{"formula": "EuS (approximate value)", "source": "measured", "zone-centre LO phonon [meV]": 33}
{"formula": "GaN (F-43m, zincblende)", "source": "measured", "zone-centre LO phonon [meV]": 93}
{"formula": "InSb (heavily doped p-n junction, 4.2 K)", "source": "measured", "zone-centre LO phonon [meV]": 23.8}
{"formula": "AlN (film, 10 K)", "source": "measured", "zone-centre LO phonon [meV]": 110}
{"formula": "GaAs", "source": "measured", "zone-centre LO phonon [meV]": 36.75}
{"formula": "CdSe (bulk)", "source": "measured", "zone-centre LO phonon [meV]": 26.1}
{"formula": "Ge (n-type, doped)", "source": "measured", "zone-centre LO phonon [meV]": 38}
{"formula": "GaAs (bulk)", "source": "measured", "zone-centre LO phonon [meV]": 36.7}